| composition | isomer shift [mm/s], measured |
|---|---|
| Pr2Fe17 (9d site, relative to room-temperature alpha-Fe, for Fe, 85 K) | -0.095 |
| GdNi2 (61Ni, relative to 15% Cr/Ni alloy, for Ni, 4.2 K) | -0.01 |
| CuI (relative to KI, I-127, for I) | -0.03 |
| FeS2 (Pa-3, pyrite, relative to iron foil, for Fe) | 0.341 |
| TeF4 (relative to 125I/Cu source, for Te, 80 K) | 0.4 |
| Sb2S3 (stibnite, analysed composition Sb2S2.97, relative to 121Sb in SnO2, for Sb, 77 K) | -14.32 |
| SnO (film, α, relative to BaSnO3; SnO component of film annealed at 200 C, 3.6% oxygen, for Sn, 295 K) | 2.7 |
| FeAsS (arsenopyrite, relative to α-Fe, natural mineral, for Fe) | 0.345 |